Laboratory data

[measured] Fe (0.1-1.0 wt% C, for C, 1023 to 1523 K): diffusion prefactor D0 = 0.12 cm²/s
[measured] InAs (for Te): diffusion prefactor D0 = 3e-05 cm²/s
[measured] Zr (Im-3m, β (bcc), for N): diffusion prefactor D0 = 0.015 cm²/s
[measured] Co (polycrystal, for Fe, 1203 to 1513 K): diffusion prefactor D0 = 0.2 cm²/s
[measured] MoO3 (for Tc, 753 to 973 K): diffusion prefactor D0 = 2e-06 cm²/s
[measured] ZrSiO4 (I41/amd, zircon, for Pb): diffusion prefactor D0 = 1100 cm²/s
[measured] Ti (Im-3m, β, for Ti, 1173 to 1853 K): diffusion prefactor D0 = 0.0019 cm²/s
[measured] Fe (dilute, for C, 1184 to 1665 K): diffusion prefactor D0 = 0.191 cm²/s
[measured] Co (Fm-3m, fcc, for Co): diffusion prefactor D0 = 0.83 cm²/s
[measured] Mo (bcc, for H): diffusion prefactor D0 = 0.0004 cm²/s
[measured] KBr (for Tl, 823 to 973 K): diffusion prefactor D0 = 4e-05 cm²/s
[measured] SiO2 (amorphous, for D2, 293 to 453 K): diffusion prefactor D0 = 0.00015 cm²/s
[measured] Fe (Im-3m, α (bcc), dilute, alpha and delta ranges, 750-890 and 1400-1451 C, for S, 1023 to 1724 K): diffusion prefactor D0 = 1.5 cm²/s
[measured] Mo (for C, 493 to 543 K): diffusion prefactor D0 = 0.002 cm²/s
[measured] Si (singly negative vacancy component, intrinsic conditions, for As): diffusion prefactor D0 = 12 cm²/s
[measured] Li (polycrystal, purity listed as 92.5%, for Zn, 333 to 448 K): diffusion prefactor D0 = 0.57 cm²/s